Measured properties

## Gd2CoGe2 (Sc2CoSi2 type, monoclinic, gamma = 118.48 deg)
Lab-measured results
unit cell: a = 10.647 Å, b = 10.259 Å, c = 4.224 Å

## Tb2O3 (monoclinic B-type)
Lab-measured results
unit cell: a = 14.04 Å

## Ca7(SiO4)2(PO4)2 (nagelschmidtite, synthetic)
Lab-measured results
unit cell: a = 5.38 Å, c = 7.1 Å

## Cr2WO6 (P42/mnm, powder, trirutile)
Lab-measured results
unit cell: a = 4.582 Å, c = 8.87 Å

## KBeF3
Lab-measured results
unit cell: a = 4.53 Å, b = 5.53 Å, c = 12.22 Å

## Tb0.4Dy0.5Er0.1Co2 (Fd-3m, MgCu2 type)
Lab-measured results
unit cell: a = 7.192 Å

## CuI (α, high-temperature phase)
Lab-measured results
unit cell: a = 6.16 Å

## YBa2Cu3O6.8 (orthorhombic)
Lab-measured results
unit cell: a = 3.821 Å, b = 3.888 Å, c = 11.693 Å